Experiment gives AlI3 a formation enthalpy of -309.2 kJ/mol.
Experiment gives MnCl2 (298 K) a formation enthalpy of -481.3 kJ/mol.
Experiment gives CuWO4 (298 K) a formation enthalpy of -1105 kJ/mol.
Experiment gives USi3 (cubic, 298 K) a formation enthalpy of -130.5 kJ/mol.
Experiments find that HgI2 (298 K) has a formation enthalpy of -105.5 kJ/mol.
Experiment gives Li2SO3 a formation enthalpy of -1169 kJ/mol.
Experiment gives EuF3 a formation enthalpy of -1584 kJ/mol.
Experiment gives Tl2O (298.15 K) a formation enthalpy of -169 kJ/mol.
Experiments find that LaCl3(H2O)7 (298.15 K) has a formation enthalpy of -3178.9 kJ/mol.
Experiments find that FeS (298 K) has a formation enthalpy of -95.5 kJ/mol.
Experiment gives NiCO3 (298 K) a formation enthalpy of -685.5 kJ/mol.
Experiment gives In2O3 (298 K) a formation enthalpy of -927.4 kJ/mol.
Experiment gives NaCl (298 K) a formation enthalpy of -414 kJ/mol.
Experiments find that Na0.96Al0.96Si2.04O6(H2O) (analcime, 298 K) has a formation enthalpy of -3296.9 kJ/mol.
Experiments find that CrN (cubic, 298 K) has a formation enthalpy of -117.2 kJ/mol.
Experiment gives V2O a formation enthalpy of -456 kJ/mol.
Experiment gives AsI3 (298 K) a formation enthalpy of -57 kJ/mol.
Experiment gives SiO2 (α-cristobalite, 298 K) a formation enthalpy of -906 kJ/mol.
Experiments find that Fe2SiO4 (298 K) has a formation enthalpy of -1471.1 kJ/mol.
Experiments find that Sr2TiO4 (298 K) has a formation enthalpy of -2309.2 kJ/mol.
Experiment gives FeCl3 (298 K) a formation enthalpy of -399.7 kJ/mol.
Experiments find that SiO2 (quartz, 298 K) has a formation enthalpy of -914.4 kJ/mol.
Experiments find that SrCl2 (α, 298 K) has a formation enthalpy of -828.9 kJ/mol.
Experiment gives MgI2 (P-3m1, CdI2 type) a formation enthalpy of -367 kJ/mol.